Values from experiment

Task: give the experimental result for LiF (73 K).
Answer: linear thermal expansion coefficient 4.4 10⁻⁶/K

Task: give the experimental result for BaY2O4 (orthorhombic, 298 to 1273 K).
Answer: linear thermal expansion coefficient 10.8 10⁻⁶/K

Q: What linear thermal expansion coefficient has been measured for VC (293 to 1673 K)?
A: 6.95 10⁻⁶/K.

Q: What linear thermal expansion coefficient has been measured for BaZrO3 (mean value)?
A: 7.9 10⁻⁶/K.

Q: What linear thermal expansion coefficient has been measured for GaAs (300 K)?
A: 5.82 10⁻⁶/K.

Task: give the experimental result for Ge (300 K).
Answer: linear thermal expansion coefficient 5.92 10⁻⁶/K

Task: give the experimental result for KMn0.9Ni0.1F3 (cubic, from smoothed lattice parameters, 204.2 K).
Answer: linear thermal expansion coefficient 13.9 10⁻⁶/K

Q: What linear thermal expansion coefficient has been measured for CuGaS2 (tetragonal, along c)?
A: 6.9 10⁻⁶/K.

Q: What linear thermal expansion coefficient has been measured for SiC (F-43m, 3C)?
A: 2.7 10⁻⁶/K.

Task: give the experimental result for BeO (ceramic, 99.25% BeO, about 95% dense, 323 to 873 K).
Answer: linear thermal expansion coefficient 8.47 10⁻⁶/K

Task: give the experimental result for LaCrO3 (ceramic, orthorhombic, 298 to 513 K).
Answer: linear thermal expansion coefficient 6.7 10⁻⁶/K

Task: give the experimental result for U (273 to 373 K).
Answer: linear thermal expansion coefficient 13 10⁻⁶/K

Task: give the experimental result for BaTiO3 (perovskite, 100 to 300 K).
Answer: linear thermal expansion coefficient 6 10⁻⁶/K

Q: What linear thermal expansion coefficient has been measured for LiAlSi2O6 (spodumene, along b, 297 to 1033 K)?
A: 11.1 10⁻⁶/K.

Task: give the experimental result for Cu (electrolytic copper).
Answer: linear thermal expansion coefficient 16.9 10⁻⁶/K

Q: What linear thermal expansion coefficient has been measured for Zr2SnC (polycrystal, 211 MAX phase)?
A: 8.3 10⁻⁶/K.

Q: What linear thermal expansion coefficient has been measured for TaC (ceramic, 298 to 2273 K)?
A: 7.3 10⁻⁶/K.

Task: give the experimental result for TiO2 (I41/amd, anatase, along a, 298 K).
Answer: linear thermal expansion coefficient 2.88 10⁻⁶/K

Task: give the experimental result for Si (fcc, 293 K).
Answer: linear thermal expansion coefficient 2.5 10⁻⁶/K

Q: What linear thermal expansion coefficient has been measured for Bi (rhombohedral, 273 to 373 K)?
A: 13.5 10⁻⁶/K.

Task: give the experimental result for NH4NO3 (V, along c, 83 K).
Answer: linear thermal expansion coefficient 8 10⁻⁶/K

Task: give the experimental result for Cu (film, electroplated, pyrophosphate bath).
Answer: linear thermal expansion coefficient 16.7 10⁻⁶/K

Q: What linear thermal expansion coefficient has been measured for CeO2 (Fm-3m, fluorite)?
A: 10.6 10⁻⁶/K.

Task: give the experimental result for FeO (373 to 473 K).
Answer: linear thermal expansion coefficient 12.4 10⁻⁶/K

Q: What linear thermal expansion coefficient has been measured for C (powder, graphite, natural graphite, along a, 873 to 1073 K)?
A: 0.9 10⁻⁶/K.

Task: give the experimental result for B4C (ceramic, 293 to 1273 K).
Answer: linear thermal expansion coefficient 4.5 10⁻⁶/K

Task: give the experimental result for Al2O3 (ceramic, translucent lamp-tube alumina).
Answer: linear thermal expansion coefficient 8 10⁻⁶/K

Task: give the experimental result for Mo (single crystal or bulk, 298 K).
Answer: linear thermal expansion coefficient 5 10⁻⁶/K

Task: give the experimental result for Nb4AlC3 (ceramic, spark plasma sintered, under 6 wt% Nb2AlC and Al3Nb impurities, 145 to 555 K).
Answer: linear thermal expansion coefficient 6.7 10⁻⁶/K

Q: What linear thermal expansion coefficient has been measured for GaSb (F-43m, zincblende, 300 K)?
A: 6.02 10⁻⁶/K.

Q: What linear thermal expansion coefficient has been measured for Al2SiO5 (sillimanite, along b, 298 K)?
A: 7.4 10⁻⁶/K.

Task: give the experimental result for SrZrO3 (perovskite, along c, 1123 to 1443 K).
Answer: linear thermal expansion coefficient 6.8 10⁻⁶/K